Experimental results

- KI (290 K): electronic permittivity (measured) 2.63
- CdF2 (Fm-3m, fluorite, 80 K): electronic permittivity (measured) 2.4
- BP (F-43m, zincblende): electronic permittivity (measured) 8.6
- BeO (P63mc, wurtzite, along c): electronic permittivity (measured) 2.99
- CuCl (ZnS structure): electronic permittivity (measured) 3.61
- GaSb (300 K): electronic permittivity (measured) 13.8
- AlSb (zincblende): electronic permittivity (measured) 10.2
- GaAs (listed as refractive index squared): electronic permittivity (measured) 10.89
- GaN (F-43m, film, zincblende, extrapolated to zero photon energy from transparent region): electronic permittivity (measured) 5.31
- CdGeP2 (I-42d, chalcopyrite): electronic permittivity (measured) 9.85
- SnS (along c, 298 K): electronic permittivity (measured) 16
- RbF (from n squared): electronic permittivity (measured) 2
- AlSb (286 K): electronic permittivity (measured) 10.3
- CuCl (ZnS type): electronic permittivity (measured) 3.57
- Sb2Se3 (along c, 300 K): electronic permittivity (measured) 15.1
- BN (optical dielectric constant): electronic permittivity (measured) 4.5
- NbO2 (low-temperature phase (distorted rutile), along c, 298 K): electronic permittivity (measured) 7.4
- Al0.24Ga0.76N (film, in the basal plane): electronic permittivity (measured) 4.52
- SiC (P63mc, 6H, along c): electronic permittivity (measured) 6.68
- GaSb (cubic): electronic permittivity (measured) 14.2
- SrCl2 (Fm-3m, fluorite): electronic permittivity (measured) 2.72
- ZnSiAs2 (in the basal plane): electronic permittivity (measured) 10.308
- BaO (from n squared): electronic permittivity (measured) 3.9
- CaO (square of refractive index): electronic permittivity (measured) 3.28